ZnLa2Se4 possesses a bandgap of 1.86 eV.

What is the bandgap of Zn3(PS4)2? It is about 3.3 eV.